YbB₆'s gap is around 0.3 eV. Yb has a gap of 0 eV. It is a metal. E_g(Yb₂O₃) = 4.9 eV. The gap of YbFe₄P₁₂ is 0 eV, as it is metallic.